Laboratory data

According to lab measurements, SiC (alpha, 100 g load, parallel to c-axis, along c, 293 K) has a Knoop hardness of 2130 kgf/mm².
According to lab measurements, TiC ((001) face, along [1-10], 298 K) has a Knoop hardness of 2750 kgf/mm².
In the laboratory, ZrC ((001) face, along [1-10], 298 K) shows a Knoop hardness of 2250 kgf/mm².
According to lab measurements, AlSb has a Knoop hardness of 304 kgf/mm².
In the laboratory, ThBe13 (100 g load) shows a Knoop hardness of 1343 kgf/mm².
According to lab measurements, Ge10As20Te70 (amorphous) has a Knoop hardness of 111 kgf/mm².
In the laboratory, BaF2 shows a Knoop hardness of 82 kgf/mm².
In the laboratory, KCl (Fm-3m, (100) face, NaCl structure, along [100]) shows a Knoop hardness of 9.55 kgf/mm².
According to lab measurements, Fe3O4 (magnetite, typical value) has a Knoop hardness of 575 kgf/mm².
According to lab measurements, BN (ceramic, 100 g load, 298 K) has a Knoop hardness of 230 kgf/mm².
In the laboratory, Al2O3 (abrasive alumina, 100 g load) shows a Knoop hardness of 2050 kgf/mm².
According to lab measurements, NaCl has a Knoop hardness of 17 kgf/mm².